Measured properties

## Al2O3 (523 K)
Lab-measured results
linear thermal expansion coefficient: 7.92 10⁻⁶/K

## WC (hexagonal)
Lab-measured results
linear thermal expansion coefficient: 6.1 10⁻⁶/K

## B (polycrystal, 573 to 1073 K)
Lab-measured results
linear thermal expansion coefficient: 6.4 10⁻⁶/K

## Ca5(PO4)3(OH) (ceramic, hydroxyapatite, sintered, approximate value)
Lab-measured results
linear thermal expansion coefficient: 14 10⁻⁶/K